[measured] Al0.8Ga0.2N (donor, approximate activation energy in doped layers, for Si): defect level below the conduction band = 50 meV